Q: What bulk modulus has been measured for Al2O3 (R-3c, corundum, adiabatic)?
A: 253 GPa.